Researchers measured Ba0.95Ca0.05Ti0.95Zr0.01Sn0.04O3 (ceramic, mixed orthorhombic and tetragonal) and found that its piezoelectric coefficient d33 is 320 pC/N.